How wide is the forbidden gap in Bi2CrO6? It's 2.05 eV.

The forbidden gap of Bi2Te3 is 0.15 eV.

Bi4Ge3O12 has a 4.1 eV forbidden gap.

The valence and conduction bands of Na0.5Bi2.5Nb2O9 are separated by approximately 3.46 eV.

OsBe2 is a metallic conductor, and has no forbidden gap.

CeBe13 is a metal, with no forbidden gap.